Experimental results

## LiNbO3 (quasi-shear mode, along Cartesian y axis, 298 K)
Lab-measured results
transverse speed of sound: 4470 m/s

## Fe
Lab-measured results
transverse speed of sound: 3220 m/s

## SnSe (Pnma, along b, 300 K)
Lab-measured results
transverse speed of sound: 1250 m/s

## Si (polarized along fourfold axis, propagating perpendicular to it, in the basal plane)
Lab-measured results
transverse speed of sound: 5843 m/s

## SmS (Fm-3m, polycrystal, NaCl type)
Lab-measured results
transverse speed of sound: 2533 m/s

## TiO2 (P42/mnm, rutile, polarized [001]; from elastic constants, along [110])
Lab-measured results
transverse speed of sound: 5424 m/s

## Cr (polycrystal)
Lab-measured results
transverse speed of sound: 4000 m/s

## SiC (ceramic, hot-pressed)
Lab-measured results
transverse speed of sound: 7700 m/s

## SiO2 (amorphous, fused silica, 293 K)
Lab-measured results
transverse speed of sound: 3764 m/s

## Pb0.94Mn0.06Te
Lab-measured results
transverse speed of sound: 1540 m/s

## Zn4Si2O7(OH)2(H2O) (hemimorphite, single observed shear mode, near a-c plane; along = direction cosines, along [-0.985,0.003,-0.176], 298 K)
Lab-measured results
transverse speed of sound: 3248 m/s

## LiNbO3 (pure shear mode, along Cartesian y axis)
Lab-measured results
transverse speed of sound: 3940.4 m/s

## LiNbO3 (quasi-shear wave, about 5 deg from Z axis in Y-Z plane)
Lab-measured results
transverse speed of sound: 3600 m/s

## Cu0.7Zn0.3 (yellow brass, nominal 70 Cu 30 Zn)
Lab-measured results
transverse speed of sound: 2110 m/s

## CaMgSi2O6 (diopside, isotropic Voigt-Reuss-Hill average from single-crystal elastic constants)
Lab-measured results
transverse speed of sound: 4380 m/s

## Pd (Fm-3m, fcc)
Lab-measured results
transverse speed of sound: 1900 m/s

## Al (polycrystal, isotropic, unbounded solid, 293 K)
Lab-measured results
transverse speed of sound: 3040 m/s

## Al (T2 mode, along [110])
Lab-measured results
transverse speed of sound: 2920 m/s

## O2 (polycrystal, β, 43 K)
Lab-measured results
transverse speed of sound: 762 m/s

## URu2Si2 (tetragonal, polarised along c, along a)
Lab-measured results
transverse speed of sound: 3127 m/s

## FeS2 (pyrite)
Lab-measured results
transverse speed of sound: 5030 m/s

## SiO2 (along x axis, polarized 31.5 deg to z, along a)
Lab-measured results
transverse speed of sound: 5100 m/s

## Cu (annealed)
Lab-measured results
transverse speed of sound: 2324 m/s

## TeO2 (paratellurite, polarised [1-10], from elastic constants and density, along [110])
Lab-measured results
transverse speed of sound: 616 m/s